PbZnFe(AsO4)2(H2O) (tsumcorite) was studied experimentally, and its unit cell equals a = 9.13 Å, b = 6.33 Å, c = 7.58 Å. As measured, NdAu2Si2 (I4/mmm, powder, ThCr2Si2 type) is found to have a unit cell of a = 4.28 Å. FeTaO4 (P42/mnm, rutile type) was studied experimentally, and its unit cell equals a = 4.68 Å, c = 3.05 Å. RbSbF6 (TlSbF6 type) was studied experimentally, and its unit cell equals a = 7.64 Å, c = 7.8 Å. As measured, NbO2 (tetragonal, subcell; superstructure a is 2√2 times larger) is found to have a unit cell of a = 4.84 Å. GeV4S8 (orthorhombic, cell with doubled b axis, 4 K) was studied experimentally, and its unit cell equals a = 6.84 Å, b = 13.59 Å, c = 9.64 Å. BI3 (P63/m, BCl3 type) was studied experimentally, and its unit cell equals a = 7.09 Å. CePt3B (P4mm, powder, tetragonal, 298 K) was studied experimentally, and its unit cell equals a = 4 Å, c = 5.07 Å. Ca3Si3O8(OH)2 (rosenhahnite) was studied experimentally, and its unit cell equals a = 6.96 Å, b = 9.48 Å, c = 6.81 Å. As measured, Ba2Zn2Fe12O22 (Y-type) is found to have a unit cell of a = 5.88 Å, c = 43.56 Å. CaLu2S4 (orthorhombic) was studied experimentally, and its unit cell equals a = 12.82 Å, b = 12.95 Å, c = 3.83 Å. Mn (I4/mmm, γ, tetragonal) was studied experimentally, and its unit cell equals a = 2.67 Å, c = 3.53 Å.